- Sc (100 K): Seebeck coefficient (measured) -14.3 μV/K
- Ce2C3: Seebeck coefficient (measured) 1.3 μV/K
- Sc (older Pb reference scale, 150 K): Seebeck coefficient (measured) -15.6 μV/K
- CeNi (value at the positive peak, 110 K): Seebeck coefficient (measured) 55 μV/K
- TiN0.83: Seebeck coefficient (measured) -6 μV/K
- Sb2Te3 (film, 9e+19 carriers per cm³, p-type, 60.4% Te, deposited at 180 C): Seebeck coefficient (measured) 134 μV/K
- Fe (polycrystal, bcc, approximate minimum, 800 K): Seebeck coefficient (measured) -5 μV/K
- IrP2 (6.9e+18 carriers per cm³, arsenopyrite, p-type, non-oriented crystal, 298 K): Seebeck coefficient (measured) 250 μV/K
- Hf (100 K): Seebeck coefficient (measured) 0 μV/K
- Pd (300 K): Seebeck coefficient (measured) -9.99 μV/K
- TiS2 (3.7e+20 carriers per cm³, n-type, pristine): Seebeck coefficient (measured) -166 μV/K
- Lu (1000 K): Seebeck coefficient (measured) 0 μV/K
- Co0.5Ni0.5 (electrodeposited interconnected nanowire network, 298 K): Seebeck coefficient (measured) -18.3 μV/K
- Sb2Te3 (film, 9.1e+19 carriers per cm³, p-type, in film plane, (015)-oriented film, 298 K): Seebeck coefficient (measured) 175 μV/K
- Pt (1273.1 K): Seebeck coefficient (measured) -20.05 μV/K
- Zn (in the basal plane, 373 K): Seebeck coefficient (measured) 3.4 μV/K
- Nd0.1Co4Sb12 (9e+19 carriers per cm³, skutterudite, nominal composition, measured void occupancy 3.2%): Seebeck coefficient (measured) -204 μV/K
- Si (2.2e+18 carriers per cm³, n-type, As-doped, density is donor concentration): Seebeck coefficient (measured) -733 μV/K
- GaAs0.22Sb0.78 (1e+20 carriers per cm³, p-type, melt grown, 300 K): Seebeck coefficient (measured) 73.5 μV/K
- PbTe (3.2e+18 carriers per cm³, n-type, PbI2-doped ingot, 298 K): Seebeck coefficient (measured) -184 μV/K
- Tl5Te3 (320 K): Seebeck coefficient (measured) 18 μV/K
- TaSi2: Seebeck coefficient (measured) 14 μV/K
- Ni (300 K): Seebeck coefficient (measured) -20.2 μV/K
- Yb0.40Fe0.60Co3.4Sb12 (Im-3, 2e+19 carriers per cm³, filled skutterudite, p-type, 300 K): Seebeck coefficient (measured) 62.2 μV/K